formula, source, unit cell
"Cu (fcc, 100 K)", experimental, a = 3.605 Å
"Mg2Al3(AlSi5O18) (low cordierite, 298 K)", experimental, "a = 17.062 Å, b = 9.721 Å, c = 9.339 Å"
"HfS2 (P-3m1, CdI2 type)", experimental, c = 5.837 Å
CaSO4(H2O)2 (gypsum), experimental, "a = 6.277 Å, b = 15.181 Å, c = 5.672 Å"
Mg2(B6O7(OH)6)2(H2O)9 (mcallisterite), experimental, "a = 11.546 Å, c = 35.562 Å"
TlOH (monoclinic), experimental, "a = 21.2 Å, c = 5.95 Å"
NiSO4(H2O)7 (orthorhombic), experimental, "a = 11.8 Å, b = 12 Å, c = 6.81 Å"
"C (hexagonal diamond, 298 K)", experimental, a = 2.52 Å